Measured properties

GaSb (300 K) by measurement -> electron affinity 4.1 eV
InP (approximate value) by measurement -> electron affinity 4.4 eV